composition, source, monoclinic angle β [°]
CaMn2Be3(SiO4)3 (trimerite), lab-measured, 90
"Ca3SiO5 (monoclinic M II, pseudo-orthohexagonal axes, 1273 K)", lab-measured, 90
Ca12Al2Si18O33(OH)36 (tacharanite), lab-measured, 114.1
(NH4)2UO2(NO3)4, lab-measured, 108
Gd2SiWO8, lab-measured, 92.5
Ca(UO2)2(SiO3OH)2(H2O)5 (beta-uranophane), lab-measured, 91.38
B5H11, lab-measured, 91.3
Na0.33Mg0.33Al1.67Si4O10(OH)2(H2O)4 (montmorillonite), lab-measured, 90
Eu2SiO5 (RE2[SiO4]O structure type A), lab-measured, 107.53
La2(OH)4SO4(H2O)2 (powder), lab-measured, 90.454
HfNa5As3 (Na5SiP3 type), lab-measured, 89.63
"Sm3Fe26.7V2.3 (Nd3(Fe,Ti)29 type)", lab-measured, 96.86
NpBr3(H2O)6 (monoclinic), lab-measured, 92.99
Mg(HCO3)(OH)(H2O)2 (nesquehonite), lab-measured, 90.6
"Pb14Sb30O5S54 (scainiite, monoclinic)", lab-measured, 104.03
NaMnIn2(PO4)3 (monoclinic), lab-measured, 115.21
"NaCa2Al2(AsO4)2F4(OH)2(H2O) (esperanzaite, monoclinic)", lab-measured, 105.32
"Ag2Te (hessite (Ag2Te III, monoclinic), 298 K)", lab-measured, 123.33
PbAl2Si2O8, lab-measured, 115.11
"IrI3 (AlCl3 type, stacking disordered)", lab-measured, 108
RhI3 (AlCl3 type), lab-measured, 109.3
Ce2Ni5B4 (298 K), lab-measured, 125.22
MgCaB6O11(H2O)6 (hydroboracite), lab-measured, 102.8
"NaMnSi2O6 (namansilite (pyroxene), synthetic)", lab-measured, 105.12
Mn5O8 (Mn5O8 type), lab-measured, 109.4
"NaHSO4 (β, metastable, 273 K)", lab-measured, 99.49
"Pu (powder, α, enriched to 99.9% 242Pu, 80 K)", lab-measured, 101.83
Cu2SnS3 (monoclinic), lab-measured, 109.39
Mg2(PO4)F (wagnerite), lab-measured, 108.18
ZnAl2(SO4)4(H2O)22 (dietrichite), lab-measured, 100.1
Tl4GeSe4 (monoclinic), lab-measured, 106.54
BeMn(PO4)(OH) (väyrynenite), lab-measured, 102.75